When KH2PO4 (373 K) is measured, the piezoelectric coefficient d36 is 17 pC/N.
Researchers measured KH2PO4 (293 K) and found that its piezoelectric coefficient d36 is 21 pC/N.
When KH2AsO4 (I-42d, tetragonal, 298 K) is measured, the piezoelectric coefficient d36 is 22 pC/N.
Researchers measured NH4H2AsO4 and found that its piezoelectric coefficient d36 is 28 pC/N.